Laboratory data

UB12 (Fm-3m, cubic, for B-B) was studied experimentally, and its bond length equals 1.8 Å.
BaSi4O9 (mean over octahedral Si site, for Si-O, 298 K) was studied experimentally, and its bond length equals 1.8 Å.
SnMo6S8 (two S on threefold rhombohedral axis, for Sn-S) was studied experimentally, and its bond length equals 2.7 Å.
As measured, PdSe (Pd(1) site, for Pd-Se) is found to have a bond length of 2.6 Å.
Na2Nb4O11 (C2/c, shortest, Nb(3)-O(2), for Nb-O) was studied experimentally, and its bond length equals 1.9 Å.
As measured, NaCrSi2O6 (ureyite, clinopyroxene, shortest of three Cr-O distances (2x), for Cr-O) is found to have a bond length of 1.9 Å.
As measured, RbSbBrF3 (P-1, triclinic, for Sb-F) is found to have a bond length of 1.9 Å.
CaMnSiO4 (olivine, shortest, M(2)-O(3), for Ca-O) was studied experimentally, and its bond length equals 2.3 Å.
P (black, for P-P) was studied experimentally, and its bond length equals 2.2 Å.
As measured, BaUO3 (Pm-3m, perovskite, for U-O) is found to have a bond length of 2.2 Å.
As measured, LiNH2 (I-4, tetragonal, first of two inequivalent N-H bonds, for N-H, 298 K) is found to have a bond length of 0.99 Å.
As measured, YBa2Cu3O6.96 (Pmmm, powder, orthorhombic, Y-O3 bond, for Y-O, 296 K) is found to have a bond length of 2.4 Å.
As measured, La2C3 (C2 dumbbell, for C-C) is found to have a bond length of 1.3 Å.
As measured, Gd2O3 (for Gd-O) is found to have a bond length of 2.3 Å.
ZnSe (zincblende, for Zn-Se) was studied experimentally, and its bond length equals 2.5 Å.
As measured, H2SO4 (mean S-OH (protonated O) in H2SO4 groups, for S-O) is found to have a bond length of 1.5 Å.
As measured, Ni4B3 (orthorhombic (oP28), shorter of two B-B distances in chains, for B-B) is found to have a bond length of 1.7 Å.
Mn (P4132, β-Mn, for Mn-Mn) was studied experimentally, and its bond length equals 2.4 Å.
U (α, shortest of four near-neighbour distances, for U-U, 298 K) was studied experimentally, and its bond length equals 2.8 Å.
Mn(NSF3)4(AsF6)2 (P21/c, for N-S) was studied experimentally, and its bond length equals 1.4 Å.
Ne (Fm-3m, fcc, extrapolated to 0 K, for Ne-Ne, 0 K) was studied experimentally, and its bond length equals 3.1 Å.
Lu3Ga5O12 (Ia-3d, garnet, dodecahedral site, shorter of two distances, for Lu-O) was studied experimentally, and its bond length equals 2.3 Å.
NaVSe2 (R-3m, type II, NaCrS2 type, for V-Se, 300 K) was studied experimentally, and its bond length equals 2.6 Å.
In2MgO4 (Fd-3m, spinel, for In-O) was studied experimentally, and its bond length equals 2.2 Å.